[experimental] Cu: Young's modulus = 121.8 GPa